Values from experiment

Task: give the experimental result for GaN (P63mc, wurtzite).
Answer: elastic constant C33 379 GPa

Task: give the experimental result for C (polycrystal, graphite, HOPG).
Answer: elastic constant C33 33 GPa

Q: What elastic constant C33 has been measured for LiTaO3?
A: 275.9 GPa.

Q: What elastic constant C33 has been measured for Ru (P63/mmc, hcp, 173 K)?
A: 633.7 GPa.

Q: What elastic constant C33 has been measured for SiC (P63mc, 4H)?
A: 547 GPa.

Task: give the experimental result for Mg (298 K).
Answer: elastic constant C33 61.7 GPa

Task: give the experimental result for FeSiO3 (ferrosilite (orthorhombic pyroxene), 298 K).
Answer: elastic constant C33 175 GPa

Q: What elastic constant C33 has been measured for LiTaO3 (trigonal, 293 K)?
A: 282.7 GPa.

Task: give the experimental result for CaMg2 (hexagonal, adiabatic, 298 K).
Answer: elastic constant C33 61.63 GPa

Q: What elastic constant C33 has been measured for CaAl2Si2O8 (anorthite, treated as monoclinic, 298 K)?
A: 156 GPa.

Task: give the experimental result for TeO2 (tetragonal, 298 K).
Answer: elastic constant C33 108.5 GPa

Task: give the experimental result for Tb (P63/mmc, hcp).
Answer: elastic constant C33 74.4 GPa

Q: What elastic constant C33 has been measured for CdS (P63mc, B4 (α-ZnS type), 300 K)?
A: 91.83 GPa.

Q: What elastic constant C33 has been measured for SbSI (constant field, approximate, 273 K)?
A: 10 GPa.

Q: What elastic constant C33 has been measured for Ti (73 K)?
A: 189.4 GPa.

Q: What elastic constant C33 has been measured for PbMg0.2233Nb0.4467Ti0.33O3 (domain-engineered multidomain, (001) cut, macroscopic 4mm, 298 K)?
A: 103 GPa.

Q: What elastic constant C33 has been measured for BaTiO3 (tetragonal, 298 K)?
A: 164.86 GPa.

Task: give the experimental result for Ca(OH)2 (P-3m1, portlandite).
Answer: elastic constant C33 32.6 GPa

Q: What elastic constant C33 has been measured for Al5SiO9.5 (mullite, 298 K)?
A: 362 GPa.

Q: What elastic constant C33 has been measured for Zr (hexagonal, adiabatic, 298 K)?
A: 164.8 GPa.

Task: give the experimental result for Cd (P63/mmc, hcp, adiabatic, 300 K).
Answer: elastic constant C33 51.22 GPa

Task: give the experimental result for Hg (trigonal, solid mercury).
Answer: elastic constant C33 50.51 GPa

Task: give the experimental result for SiO2 (quartz, adiabatic).
Answer: elastic constant C33 107 GPa

Q: What elastic constant C33 has been measured for SiO2 (quartz)?
A: 106 GPa.